Laboratory data

## Bi (0 K)
Lab-measured results
cohesive energy: 2.15 eV per atom

## I (standard enthalpy of atomization at 298 K, 298 K)
Lab-measured results
cohesive energy: 1.1073 eV per atom